- Bi0.67Cu3Ti4O12 (Im-3, powder, CaCu3Mn4O12 type): unit cell (experimental) a = 7.42 Å
- NaAlSi3O8 (low albite): unit cell (experimental) a = 8.14 Å, b = 12.79 Å, c = 7.16 Å
- YBa2Cu3O6.40 (P4/mmm, powder, tetragonal, 296 K): unit cell (experimental) a = 3.86 Å, c = 11.78 Å
- LuCu2Si2 (I4/mmm, powder, ThCr2Si2 type, 300 K): unit cell (experimental) a = 3.91 Å, c = 10 Å
- CsTlF4 (TlAlF4-related, Pb2_1a setting): unit cell (experimental) a = 8.4 Å, b = 8.48 Å, c = 6.57 Å
- PuI3: unit cell (experimental) a = 4.3 Å, b = 14.03 Å, c = 9.92 Å
- LaNiO3 (R-3c, rhombohedral, hexagonal axes): unit cell (experimental) a = 5.46 Å, c = 13.15 Å
- K6P6O18(H2O)3: unit cell (experimental) a = 6.8 Å, b = 17.45 Å, c = 9.2 Å
- PtO2 (powder, β, CaCl2 type): unit cell (experimental) a = 4.49 Å, b = 4.53 Å, c = 3.14 Å
- MoGe1.7 (I4122, tetragonal): unit cell (experimental) a = 5.99 Å, c = 43.99 Å
- Cr0.15Ni0.55Fe2.3O4 (Fd-3m, powder, spinel): unit cell (experimental) a = 8.36 Å
- Li10GeP2S12 (tetragonal, 298 K): unit cell (experimental) a = 8.72 Å, c = 12.64 Å